CuSO4(H2O)5 (chalcanthite, triclinic) | experimental | density 2.28 g/cm³
Li3BN2 (α, tetragonal, experimental density) | experimental | density 1.75 g/cm³
TaBe3 | experimental | density 8.345 g/cm³
TiCl4 (solid, below melting point) | experimental | density 2.06 g/cm³
Bi (rhombohedral) | experimental | density 9.75 g/cm³
InTe (298 K) | experimental | density 6.29 g/cm³
CaSO4(H2O)2 (gypsum, 293 K) | experimental | density 2.32 g/cm³
BeO (ceramic, bulk density of ceramic product) | experimental | density 3.03 g/cm³
Rb2ZrSi2O7 | experimental | density 3.84 g/cm³
MoB | experimental | density 8.665 g/cm³
BaF2 | experimental | density 4.8 g/cm³
LiAlSi2O6 (low spodumene, monoclinic, 293 K) | experimental | density 3.15 g/cm³
TaN (hexagonal, theoretical (X-ray) density) | experimental | density 14.36 g/cm³
Sb (rhombohedral, 293 K) | experimental | density 6.691 g/cm³
As (gray, given as specific gravity) | experimental | density 5.73 g/cm³
Nd (double hcp (α), 293 K) | experimental | density 7.007 g/cm³